What is the energy gap of Ir₄Si₁₀Y₅? It has none, as it is a metal. The energy gap of YRu₄P₁₂ is 0 eV, as it is metallic. Pt₂Y is a metallic conductor, and has no energy gap. For Y₅Si₃, the energy gap is zero.